Reported measurements

- Y2O3 (film, at 550 nm, deposited on substrate at 250 C): refractive index (experimental) 1.87
- V (at 632.8 nm): refractive index (experimental) 3.637
- CaFeSi2O6 (at 589 nm, hedenbergite, least principal value): refractive index (experimental) 1.726
- (K2CO3)2(H2O)3 (at 589 nm, greatest principal value): refractive index (experimental) 1.51
- LiFe0.81Mn0.19PO4 (at 589 nm, triphylite, composition approximate, least principal value): refractive index (experimental) 1.696
- LiNbO3 (birefringent): refractive index (experimental) 2.3
- Tb3Ga5O12 (ceramic): refractive index (experimental) 1.95
- Al2O3 (at 589 nm, corundum, natural ruby, Cr-containing, in the basal plane): refractive index (experimental) 1.773